According to lab measurements, NiO (compact, not the porous sample, 1000 K) has a thermal conductivity of 5.02 W/(m K).

In the laboratory, Se (along c, 200 K) shows a thermal conductivity of 6 W/(m K).

According to lab measurements, CaSO4 (anhydrite, orthorhombic, tensor component k11, 298 K) has a thermal conductivity of 5.6 W/(m K).

According to lab measurements, Pb (solid metal) has a thermal conductivity of 34 W/(m K).

According to lab measurements, NaAlSi3O8 (albite) has a thermal conductivity of 1.97 W/(m K).

In the laboratory, ZrO2 (1773 K) shows a thermal conductivity of 1.5 W/(m K).

In the laboratory, PbO (ceramic, bulk density 7.98 g/cm3, not fully dense, 422 K) shows a thermal conductivity of 1.7 W/(m K).

In the laboratory, BeO (ceramic, 99.5% purity, 293 K) shows a thermal conductivity of 242 W/(m K).

According to lab measurements, ZrSiO4 (I41/amd, zircon, 1273 K) has a thermal conductivity of 4.18 W/(m K).

In the laboratory, CaMgSi2O6 (diopside, natural, 298 K) shows a thermal conductivity of 5.56 W/(m K).

In the laboratory, PbCu0.01Se (polycrystal, face-centred cubic, lattice part, 300 K) shows a thermal conductivity of 1.32 W/(m K).

According to lab measurements, SiO2 (amorphous, fused quartz, 296 K) has a thermal conductivity of 1.4 W/(m K).

According to lab measurements, Mg3Si4O10(OH)2 (talc, 273 to 303 K) has a thermal conductivity of 3.05 W/(m K).

In the laboratory, Bi0.5Sb1.5Te3 (film, across film plane, 690 nm thick, PLD, 298 K) shows a thermal conductivity of 0.97 W/(m K).

According to lab measurements, BN (hexagonal, 11-layer flake, not bulk, in the basal plane) has a thermal conductivity of 360 W/(m K).

According to lab measurements, TaC (ceramic, cubic, 1400 K) has a thermal conductivity of 40 W/(m K).

In the laboratory, Ni (600 K) shows a thermal conductivity of 66 W/(m K).

In the laboratory, Ni (673 K) shows a thermal conductivity of 59.31 W/(m K).

According to lab measurements, SiC (ceramic, pressureless sintered, 1273 K) has a thermal conductivity of 50 W/(m K).

In the laboratory, Ti2InC (211 MAX phase, 298 K) shows a thermal conductivity of 26.5 W/(m K).

According to lab measurements, Gd (77 K) has a thermal conductivity of 16 W/(m K).

In the laboratory, Cu (273 K) shows a thermal conductivity of 404 W/(m K).

According to lab measurements, BeO (ceramic, 99.5% pure, 393 K) has a thermal conductivity of 208 W/(m K).

According to lab measurements, Zr (273 to 373 K) has a thermal conductivity of 19 W/(m K).

According to lab measurements, Ni (473 K) has a thermal conductivity of 73 W/(m K).

According to lab measurements, Sm2FeTaO7 (ceramic, 1273 K) has a thermal conductivity of 1.25 W/(m K).

According to lab measurements, Al (673 K) has a thermal conductivity of 220 W/(m K).

According to lab measurements, Cu (Fm-3m, fcc) has a thermal conductivity of 403 W/(m K).

In the laboratory, ZrSiO4 (I41/amd, zircon, natural mineral, along a, 366 K) shows a thermal conductivity of 4.24 W/(m K).

According to lab measurements, B4C (reinforcement particles) has a thermal conductivity of 39 W/(m K).

In the laboratory, MgAl2O4 shows a thermal conductivity of 12.5 W/(m K).

According to lab measurements, Cu (natural crystal, 273.15 K) has a thermal conductivity of 410 W/(m K).